Experimental results

According to lab measurements, LuFe4B (P6/mmm, CeCo4B type) has a Curie temperature of 573 K.
In the laboratory, Cd0.2Fe1.8SnS4 shows a Curie temperature of 245 K.